- Mg2P2O7: refractive index (experimental) 1.6
- MgTiO3 (at 589 nm, middle principal value): refractive index (experimental) 2.3
- Mg3Si4O10(OH)2 (at 589 nm, talc, greatest principal value): refractive index (experimental) 1.6
- NH4H2PO4 (zero applied field, in the basal plane): refractive index (experimental) 1.5